compound	unit cell (lab-measured)
Sm (R-3m, rhombohedral)	a = 3.629 Å, c = 26.2 Å